[measured] GaSb (zinc blende): cohesive energy = 580 kJ/mol
[measured] Tm (standard enthalpy of atomisation): cohesive energy = 248 kJ/mol
[measured] Ba (atomisation enthalpy at 298.15 K, 298.15 K): cohesive energy = 180 kJ/mol
[measured] V (Im-3m, bcc, heat of atomization): cohesive energy = 514 kJ/mol
[measured] W (standard enthalpy of atomization): cohesive energy = 850 kJ/mol
[measured] Ti (enthalpy of atomization): cohesive energy = 471 kJ/mol
[measured] Au (fcc, heat of atomization): cohesive energy = 354 kJ/mol
[measured] Rh (enthalpy of atomisation at 298 K, not 0 K, 298 K): cohesive energy = 556 kJ/mol